Laboratory data

In the laboratory, FClO3 (tetragonal, at liquid air temperature) shows a unit cell of a = 7.66 Å, c = 5.31 Å.
According to lab measurements, Mg6Si4O10(OH)8 (antigorite) has a unit cell of a = 43.4 Å, b = 9.24 Å, c = 7.26 Å.
In the laboratory, Al65Cu15Rh20 (decagonal quasicrystal, period along tenfold axis, rounded, along c) shows a unit cell of c = 4 Å.
According to lab measurements, Cu2FeSnS4 (tI16 sphalerite superstructure) has a unit cell of a = 5.47 Å, c = 10.75 Å.
In the laboratory, NH4Br (solid, 293 K) shows a unit cell of a = 4.06 Å.
In the laboratory, NbOCl3 (tetragonal) shows a unit cell of a = 10.87 Å.
In the laboratory, NaBr(H2O)2 (monoclinic) shows a unit cell of c = 6.51 Å.
According to lab measurements, Hg2GeSe3 (cubic) has a unit cell of a = 11.03 Å.
According to lab measurements, Co4Na4(P4O12)3 (I-43d) has a unit cell of a = 14.59 Å.
In the laboratory, Fe0.87Mg0.13Mn0.01Cr1.62Al0.25Ti0.08V0.02O4 (polycrystal, xieite, CaTi2O4 type, natural meteorite grain, Bbmm setting) shows a unit cell of a = 9.46 Å, b = 9.56 Å, c = 2.92 Å.
According to lab measurements, Fe4N (cubic) has a unit cell of a = 3.8 Å.
In the laboratory, LaPO4 (hexagonal) shows a unit cell of a = 7.1 Å, c = 6.48 Å.
In the laboratory, SmMnO3 (orthorhombic) shows a unit cell of a = 5.36 Å, b = 5.84 Å, c = 7.48 Å.
According to lab measurements, AgAsS2 (smithite) has a unit cell of a = 17.23 Å, b = 7.78 Å, c = 15.19 Å.
In the laboratory, Cu3SnS4 (tetragonal) shows a unit cell of a = 5.39 Å, c = 10.76 Å.
In the laboratory, Cs2Hg6Se7 (tetragonal) shows a unit cell of a = 14.51 Å, c = 4.31 Å.
According to lab measurements, Sr (Im-3m, BCC, phase stable above 557 C) has a unit cell of a = 4.84 Å.
According to lab measurements, La9GdSi6O27 (P63/m, ceramic, apatite) has a unit cell of a = 9.72 Å, c = 7.19 Å.
In the laboratory, La2Fe1.87S5 (orthorhombic) shows a unit cell of a = 4 Å, b = 49.51 Å, c = 11.31 Å.
According to lab measurements, SrPd2Ge2 (I4/mmm, polycrystal, ThCr2Si2 type) has a unit cell of a = 4.42 Å, c = 10.13 Å.
In the laboratory, GeO2 (tetragonal) shows a unit cell of a = 4.39 Å, c = 2.86 Å.
In the laboratory, Sm1.5Gd0.5Fe15Co2N2.9 (R-3m, powder, Th2Zn17 type, 298 K) shows a unit cell of a = 8.65 Å, c = 12.73 Å.
According to lab measurements, TaB2 (P6/mmm, AlB2 type) has a unit cell of a = 3.08 Å, c = 3.27 Å.
In the laboratory, Y4GaSbS9 (orthorhombic) shows a unit cell of a = 13.48 Å, b = 13.79 Å, c = 13.99 Å.